Experimental results

## In (enthalpy of atomization at 298.15 K, 298.15 K)
Measured results
cohesive energy: 243 kJ/mol

## Yb (atomisation enthalpy)
Measured results
cohesive energy: 152 kJ/mol

## BeCl2 (enthalpy of atomisation at 298.15 K, 298 K)
Measured results
cohesive energy: 1060 kJ/mol

## Sr (standard sublimation enthalpy, 298 K)
Measured results
cohesive energy: 164 kJ/mol